Laboratory data

[measured] Sm3Fe24Cr5 (Fe site type 4, for Fe, 4.2 K): hyperfine field = 16 T
[measured] Fe3O4 (powder, magnetite, tetrahedral A site, for Fe, 298 K): hyperfine field = 49 T
[measured] Fe0.8Al0.2 (powder, bcc disordered, mean of distribution, mechanically alloyed 24 h, nanocrystalline, for Fe): hyperfine field = 28 T
[measured] Fe (Sn-119 impurity in Fe host, for Sn, 100 K): hyperfine field = 8.8 T